Measured properties

K3Na(SO4)2 (at 589 nm, glaserite, in the basal plane) by measurement -> refractive index 1.491
Al2O3 (at 589 nm, average over directions) by measurement -> refractive index 1.76
NaCl (at 589 nm, natural crystal, 293 K) by measurement -> refractive index 1.5443
NaFe3(SO4)2(OH)6 (at 589 nm, in the basal plane) by measurement -> refractive index 1.832
B(OH)3 (at 589 nm, sassolite, triclinic, greatest principal value) by measurement -> refractive index 1.462
ZnS (at 58.4 nm) by measurement -> refractive index 0.79
Ce(SO4)2(H2O)4 (at 589 nm, middle principal value) by measurement -> refractive index 1.689
C (at 633 nm, diamond) by measurement -> refractive index 2.41